Measured properties

compound & method & refractive index \\
\hline
CaBa(CO3)2 (at 589 nm, alstonite, natural, about 10% Sr on Ba site, greatest principal value) & experiment & 1.676 \\
Cs2Mg(SO4)2(H2O)6 (at 589 nm, Tutton's salt, least principal value) & experiment & 1.4857 \\
CaCO3 (Pnma, at 589 nm, aragonite, least principal value) & experiment & 1.529 \\
Nd2O2SO4 (at 589 nm, mean index, approximate, ±0.02) & experiment & 1.86 \\
CuI (at 488 nm) & experiment & 2.437 \\
PbCrO4 (P21/c, at 671 nm, crocoite, middle principal value) & experiment & 2.37 \\
KAlSi2O6 (at 589 nm, leucite (low, tetragonal), greatest principal value) & experiment & 1.509 \\
BaAl2Si2O8 (at 589 nm, celsian, natural, least principal value) & experiment & 1.589 \\
As20Se80 (amorphous, at 1000 nm) & experiment & 2.6823 \\
Cu (at 600 nm) & experiment & 0.14 \\
Sb2S3 (amorphous, at 1550 nm) & experiment & 2.712 \\
SiO2 (at 589 nm, α-quartz, in the basal plane, 298 K) & experiment & 1.54 \\
S (at 589 nm, orthorhombic, greatest principal value) & experiment & 2.25 \\
Si (Fd-3m, diamond, near band gap wavelength) & experiment & 3.5 \\
Al2SiO5 (at 589 nm, andalusite, single value listed) & experiment & 1.63 \\
(UO3)2(V2O5)3(H2O)15 (at 589 nm, uvanite, least principal value) & experiment & 1.817 \\